Measured properties

Mg0.66Al0.34B2 (AlB2 type) | experimental | superconducting temperature 14 K
WS2 (2M) | experimental | superconducting temperature 8.8 K
Mo4Ru2Te8 (hR15 (Mo6PbS8)) | experimental | superconducting temperature 1.7 K
Mo0.240Re0.204Ru0.299Pd0.117Pt0.140 (P63/mmc, hcp) | experimental | superconducting temperature 2.2 K
Nb3Ge | experimental | superconducting temperature 23 K
Ba0.14WO3 (hexagonal) | experimental | superconducting temperature 2.2 K
CaHg3 (P63/mmc, hP8 (Ni3Sn type)) | experimental | superconducting temperature 1.6 K
PtTh (Bf) | experimental | superconducting temperature 0.44 K
La (film, β, maximum reported for thin films) | experimental | superconducting temperature 6.7 K
La1.885Sr0.115CuO4 (85% 18O-substituted) | experimental | superconducting temperature 25 K
YBa2Cu3O7 (ceramic, resistive midpoint, no Ag added) | experimental | superconducting temperature 92 K
YBa2Cu3O7 | experimental | superconducting temperature 90 K
In (transition midpoint, zero field, long-annealed) | experimental | superconducting temperature 3.4 K
LaFeAsO0.45F0.55 (high-pressure synthesis) | experimental | superconducting temperature 30 K
YBa2Cu3O7 (midpoint of specific heat step) | experimental | superconducting temperature 92 K
Ni30Zr70 (amorphous, metallic glass) | experimental | superconducting temperature 2.9 K